Measured properties

## Li (cubic, 298 K)
Measured results
density: 0.5326 g/cm³